Values from experiment

- Sn (β, white, 298 K): standard entropy (lab-measured) 51.18 J/(mol K)
- CoTiO3 (trigonal, 298 K): standard entropy (lab-measured) 96.9 J/(mol K)
- As (298 K): standard entropy (lab-measured) 35.7 J/(mol K)
- Na2S2O3(H2O)5 (298 K): standard entropy (lab-measured) 372.4 J/(mol K)